Task: give the experimental result for PbS (largest measured, nearly pure, 300 K).
Answer: hole mobility 600 cm²/(V s)

Task: give the experimental result for CdTe (pure material, phonon-limited, 300 K).
Answer: hole mobility 100 cm²/(V s)

Task: give the experimental result for Ag2O (film, 6.2e+18 carriers per cm³, p-type, as-deposited by reactive sputtering, Hall).
Answer: hole mobility 41.5 cm²/(V s)

Task: give the experimental result for CdTe (300 K).
Answer: hole mobility 104 cm²/(V s)

Q: What hole mobility has been measured for GaAs (weak doping limit, 300 K)?
A: 400 cm²/(V s).

Task: give the experimental result for Kr (solid, drift, 116 K).
Answer: hole mobility 0.04 cm²/(V s)

Task: give the experimental result for C (film, 1e+14 carriers per cm³, diamond, boron-doped homoepitaxial CVD film, p-type, Hall, 298 K).
Answer: hole mobility 290 cm²/(V s)

Q: What hole mobility has been measured for Hg0.66Cd0.34Te (film, 3.6e+15 carriers per cm³, p-type as-grown MBE layer, (111)B orientation, Hall, 77 K)?
A: 800 cm²/(V s).

Q: What hole mobility has been measured for Ge (impurity concentration 1e14 cm-3, 300 K)?
A: 1900 cm²/(V s).

Q: What hole mobility has been measured for Bi2S3?
A: 200 cm²/(V s).

Q: What hole mobility has been measured for SnTe?
A: 1500 cm²/(V s).

Q: What hole mobility has been measured for InSb (F-43m, zincblende, 293 K)?
A: 500 cm²/(V s).

Q: What hole mobility has been measured for GaAs (8e+19 carriers per cm³, p-type, Zn-implanted, degenerate, approximate, Hall, 300 K)?
A: 45 cm²/(V s).

Task: give the experimental result for SiC (P63mc, 6H, doping about 1e16 cm-3).
Answer: hole mobility 90 cm²/(V s)

Q: What hole mobility has been measured for PbTe (Fm-3m, cubic)?
A: 840 cm²/(V s).

Q: What hole mobility has been measured for SiC (300 K)?
A: 100 cm²/(V s).

Q: What hole mobility has been measured for CdTe (lightly doped, 300 K)?
A: 65 cm²/(V s).

Task: give the experimental result for Bi0.3Sb1.7Te3 (polycrystal, 1.8e+19 carriers per cm³, p-type, 323 K).
Answer: hole mobility 365.4 cm²/(V s)

Task: give the experimental result for GaSb (F-43m, zincblende).
Answer: hole mobility 1000 cm²/(V s)

Q: What hole mobility has been measured for Sb2Te3 (lightly doped, 300 K)?
A: 270 cm²/(V s).

Task: give the experimental result for GaAs (film, 9.3e+18 carriers per cm³, p-type, Zn-doped, cycled OMVPE growth, Hall).
Answer: hole mobility 66 cm²/(V s)

Task: give the experimental result for Hg0.69Cd0.31Te (film, 4e+16 carriers per cm³, p-type, P-doped, 200 C Hg-saturated anneal, Hall, 77 K).
Answer: hole mobility 186 cm²/(V s)

Q: What hole mobility has been measured for BN (P63/mmc, hexagonal (h-BN))?
A: 20 cm²/(V s).

Q: What hole mobility has been measured for Cu1.85S (1.8e+21 carriers per cm³, Hall, 298 K)?
A: 5 cm²/(V s).